By experiment, one obtains for Fe0.51Ni0.49 (50 wt% Ni) a saturation magnetisation of 1.6 T.
Measurements on Ni0.3Cu0.7Fe1.9Mn0.02O4 (ceramic, quenched from 1150 C, bulk density 5.27 g/cm3, not porosity corrected, 298 K) yield a saturation magnetisation of 0.293 T.
By experiment, one obtains for Fe0.562Ni0.438 (saturation flux density) a saturation magnetisation of 1.6 T.
By experiment, one obtains for Co (low-temperature limit) a saturation magnetisation of 1.82 T.
Measurements on EuO (0 K) yield a saturation magnetisation of 2.362 T.
By experiment, one obtains for Ni0.8Zn0.2Fe2O4 (ceramic, commercial ferrite, may contain minor other components) a saturation magnetisation of 0.39 T.
By experiment, one obtains for Ho a saturation magnetisation of 3.87 T.
Measurements on Fe67Co18B14Si (amorphous, saturation induction) yield a saturation magnetisation of 1.8 T.
By experiment, one obtains for MnBi a saturation magnetisation of 0.855 T.
Measurements on Er1.99Gd1.01Ga0.22Fe4.78O12 (Ia-3d, film, garnet, LPE epitaxial film on {111} Gd3Ga5O12) yield a saturation magnetisation of 0.0148 T.
By experiment, one obtains for Fe (saturation induction, commercial 99.95% purity) a saturation magnetisation of 2.2 T.
By experiment, one obtains for La0.7Sr0.3MnO3 (rhombohedral perovskite, room-temperature value implied) a saturation magnetisation of 0.553 T.
Measurements on Co (saturation polarisation) yield a saturation magnetisation of 1.79 T.
By experiment, one obtains for Li0.5Fe2.5O4 (spinel, 0 K) a saturation magnetisation of 0.42 T.
By experiment, one obtains for Ni47Co3Mn35.5In14.5 (polycrystal, annealed ribbon, 300 K) a saturation magnetisation of 0.523 T.
Measurements on NiFe2O4 (Fd-3m, ceramic, spinel, quenched from 1570 K, extrapolated to 0 K, 0 K) yield a saturation magnetisation of 0.3382 T.
Measurements on BaCo1.2Ti1.2Fe9.6O19 (ceramic, M-type hexaferrite, sintered with 3 wt% Bi2O3 and 1.00 wt% Nb2O5, 5.87% porosity) yield a saturation magnetisation of 0.27846 T.
Measurements on Ni0.6Zn0.4Fe2O4 (spinel, approximate maximum in Ni-Zn series, around 40% Zn, 298 K) yield a saturation magnetisation of 0.5 T.
Measurements on Sm0.5Y0.5FeO3 (orthorhombic perovskite, canted magnetic structure, 293 K) yield a saturation magnetisation of 0.0106 T.
Measurements on Co (P63/mmc, hcp) yield a saturation magnetisation of 1.82 T.
Measurements on MnFe2O4 (low-temperature limit (T to 0 K)) yield a saturation magnetisation of 0.704 T.
Measurements on Fe2O3 (hematite (α), weak spontaneous magnetisation of canted antiferromagnet, approximate) yield a saturation magnetisation of 0.00276 T.
By experiment, one obtains for Y1.88Eu0.2Ca0.92Fe4.08Ge0.92O12 (film, garnet, epitaxial film, 298 K) a saturation magnetisation of 0.0168 T.
Measurements on Fe14Y2B (300 K) yield a saturation magnetisation of 1.4 T.